Task: give the experimental result for ZnSe (four-coordinate structure, for Zn-Se).
Answer: bond length 2.5 Å

Task: give the experimental result for KBr (for K-Br).
Answer: bond length 3.3 Å

Q: What bond length has been measured for SiO2 (cristobalite, for Si-O)?
A: 1.6 Å.

Q: What bond length has been measured for H2O (ice Ih, hydrogen-bonded O-O distance, oblique to c, for O-O, 223 K)?
A: 2.8 Å.